As measured, PF5 is found to have a heat of fusion of 2.8 kcal/mol. AgNO3 was studied experimentally, and its heat of fusion equals 2.76 kcal/mol. As measured, NdTl3 (Pm-3m, AuCu3 type) is found to have a heat of fusion of 19.4 kcal/mol. NbCl5 was studied experimentally, and its heat of fusion equals 8.5 kcal/mol. As measured, Cu (A1) is found to have a heat of fusion of 3.1 kcal/mol. As measured, Te (β) is found to have a heat of fusion of 4.28 kcal/mol. Gd (β) was studied experimentally, and its heat of fusion equals 2.403 kcal/mol. As measured, SrBr2 is found to have a heat of fusion of 2.42 kcal/mol. As measured, Li2TiO3 is found to have a heat of fusion of 26.33 kcal/mol. As measured, SrCl2 is found to have a heat of fusion of 4.06 kcal/mol. N2 (solid, triple point) was studied experimentally, and its heat of fusion equals 0.172 kcal/mol. Ca was studied experimentally, and its heat of fusion equals 2.1 kcal/mol.